Q: What linear thermal expansion coefficient has been measured for Be (P63/mmc, hcp, 273 to 373 K)?
A: 12 10⁻⁶/K.